Eg(Hg2TeBr3) = 2.03 eV. Eg(Hg5In2Te8) = 0.7 eV. The band gap of KHgSbSe3 is 1.85 eV. For HgTlS2, Eg = 1.28 eV.